Measured properties

compound	Curie-Weiss temperature (experimental) [K]
Nd2(SO4)3 (300 to 673 K)	-18